When MgF2 (at 1080 nm, along c) is measured, the refractive index is 1.39.
When CaMgB6O8(OH)6(H2O)8 (at 589 nm, inderborite, greatest principal value) is measured, the refractive index is 1.54.
Researchers measured KCl (at 200.09 nm) and found that its refractive index is 1.7187.
Researchers measured AlO(OH) (Cmcm, at 589 nm, boehmite, middle principal value) and found that its refractive index is 1.649.
Researchers measured NaBr (at 210 nm) and found that its refractive index is 2.12.
Researchers measured CoSO4(H2O)7 (P21/c, at 589 nm, bieberite, greatest principal value) and found that its refractive index is 1.489.
When Cs2ThF6 (at 589 nm, least principal value) is measured, the refractive index is 1.5.
Researchers measured Fe(TaO3)2 (at 671 nm, tapiolite, in the basal plane) and found that its refractive index is 2.27.
When Mg3La2(NO3)12(H2O)24 (at 656 nm, along c) is measured, the refractive index is 1.5112.
Researchers measured ZnS (uniaxial form, along c) and found that its refractive index is 2.358.
Researchers measured MgSO4(H2O) (C2/c, at 589 nm, kieserite, greatest principal value) and found that its refractive index is 1.584.
Researchers measured MnAl6Si4O17(OH)2 (P21/m, at 589 nm, davreuxite, greatest principal value) and found that its refractive index is 1.69.
When CsI (at 29820 nm, 297 K) is measured, the refractive index is 1.7085.
Researchers measured K2FeCl5(H2O) (at 589 nm, least principal value) and found that its refractive index is 1.715.
Researchers measured (NH4)2S2O8 (at 589 nm, least principal value) and found that its refractive index is 1.498.
When Be3Al2Si6O18 (at 589 nm, beryl, flux-grown synthetic emerald, Cr-doped, least principal value) is measured, the refractive index is 1.561.
When Al2O3 (gamma) is measured, the refractive index is 1.7.
Researchers measured Na2Mg(SO4)2(H2O)4 (at 589 nm, bloedite, least principal value) and found that its refractive index is 1.483.
Researchers measured SiO2 (amorphous, at 578 nm, fused silica) and found that its refractive index is 1.459.
When Na0.48Ca0.52Al1.52Si2.48O8 (at 589 nm, plagioclase (labradorite), natural, An52, composition not determined on the same pieces, middle principal value) is measured, the refractive index is 1.5583.
Researchers measured CaCO3 (at 589 nm, vaterite, along c) and found that its refractive index is 1.66.
When In0.53Al0.11Ga0.36As (film, at 1550 nm) is measured, the refractive index is 3.46.
When Ag (at 191.6 nm) is measured, the refractive index is 1.1.
Researchers measured Cu(UO2)(OH)4 (P-1, at 589 nm, vandenbrandeite, least principal value) and found that its refractive index is 1.765.